Reported measurements

Ni41Co9Mn32Ga16In2 (austenite, nominal composition) by measurement -> Curie temperature 448 K
Ho (helix to conical ferromagnet) by measurement -> Curie temperature 19 K